Reported measurements

Nb0.10Ti0.90 (polycrystal, for Nb, 1123 to 1573 K) was studied experimentally, and its diffusion prefactor D0 equals 0.00058 cm²/s.

Cr2Nb (interdiffusion, 34 at% Nb, for Cr-Nb, 1524 to 1897 K) was studied experimentally, and its diffusion prefactor D0 equals 26 cm²/s.

As measured, Ti0.8V0.2 (polycrystal, for U, 1173 to 1673 K) is found to have a diffusion prefactor D0 of 0.0096 cm²/s.

Ti (Im-3m, β, for C) was studied experimentally, and its diffusion prefactor D0 equals 108 cm²/s.

As measured, Al (for Mg) is found to have a diffusion prefactor D0 of 1.2 cm²/s.

As measured, Zr0.85Ca0.15O1.85 (Fm-3m, fluorite, for O, 973 to 1373 K) is found to have a diffusion prefactor D0 of 0.01 cm²/s.

GaAs (for S, 700 to 1250 K) was studied experimentally, and its diffusion prefactor D0 equals 2.6e-05 cm²/s.

As measured, Cr (for S, 1423 to 1523 K) is found to have a diffusion prefactor D0 of 1.3 cm²/s.

Ti (alpha, for N, 723 to 973 K) was studied experimentally, and its diffusion prefactor D0 equals 0.21 cm²/s.

Fe (Fm-3m, austenite, for C) was studied experimentally, and its diffusion prefactor D0 equals 0.08 cm²/s.

As measured, KCl (single-vacancy contribution, for Cl, 833 to 1033 K) is found to have a diffusion prefactor D0 of 36 cm²/s.

Zr (polycrystal, β, for Ag, 1224 to 1463 K) was studied experimentally, and its diffusion prefactor D0 equals 0.00057 cm²/s.